Laboratory data

| formula | activation energy of diffusion [eV], measured |
|---|---|
| CdS (for P, 1073 to 1373 K) | 1.6 |
| Au (bulk self-diffusion, from surface step fluctuations, for Au) | 1.95 |